Measurements on TiO2 (film, Ti 2p3/2, component of passive oxide layer on Ti6Al4V film, for Ti) yield a core-level binding energy of 458.4 eV.

Measurements on Sc (3s, for Sc) yield a core-level binding energy of 51.1 eV.

Measurements on Sc (2p1/2, for Sc) yield a core-level binding energy of 404 eV.

By experiment, one obtains for Pb2SiO4 (O 1s, non-bridging oxygen, orthosilicate composition, for O) a core-level binding energy of 530.8 eV.